Laboratory data

By experiment, one obtains for GaAs (approximate value) a band gap of 1.42 eV. Measurements on AlAs (extrapolated to 0 K, 0 K) yield a band gap of 2.24 eV. Measurements on BiCuSeO (P4/nmm, ZrCuSiAs type, indirect, bulk and powder, approximate) yield a band gap of 0.8 eV. By experiment, one obtains for In0.48Ga0.52P a band gap of 1.97 eV.